Reported measurements

## La3S4 (298 K)
Measured results
formation enthalpy: -401 kcal/mol

## Na2CO3(H2O)7 (298 K)
Measured results
formation enthalpy: -765 kcal/mol

## Ta2N (Co2N type, 298 K)
Measured results
formation enthalpy: -65 kcal/mol

## Re2O7 (298 K)
Measured results
formation enthalpy: -300 kcal/mol

## KI (relative to gaseous iodine, 298 K)
Measured results
formation enthalpy: -86 kcal/mol

## PuO2 (fluorite (C1), 298 K)
Measured results
formation enthalpy: -246 kcal/mol

## MnSiO3 (amorphous, glass, 291 K)
Measured results
formation enthalpy: -293 kcal/mol

## ICl3 (298 K)
Measured results
formation enthalpy: -22 kcal/mol

## Na4P2O7(H2O2)3 (298 K)
Measured results
formation enthalpy: -914 kcal/mol

## Cd(NO3)2(H2O)2 (298 K)
Measured results
formation enthalpy: -252 kcal/mol

## BN (crystalline, 298 K)
Measured results
formation enthalpy: -60 kcal/mol

## Ba(N3)2(H2O) (298 K)
Measured results
formation enthalpy: -74 kcal/mol

## La2O3 (La2O3 type, 298 K)
Measured results
formation enthalpy: -458 kcal/mol

## Na2H2P2O5 (298 K)
Measured results
formation enthalpy: -506 kcal/mol

## Pb3(PO4)2 (298 K)
Measured results
formation enthalpy: -620 kcal/mol

## Zr(OH)4 (298 K)
Measured results
formation enthalpy: -411 kcal/mol